When ZrSiO4 (zircon, high zircon) is measured, the density is 4.7 g/cm³.